formula, source, standard entropy [J/(mol K)]
"S (monoclinic, S298 - S0, excluding residual entropy at 0 K, 298 K)", lab-measured, 32.55
"MgSO4(H2O)7 (orthorhombic, 298 K)", lab-measured, 370
Nb2O5 (298 K), lab-measured, 137.2
Ni(IO3)2 (298 K), lab-measured, 213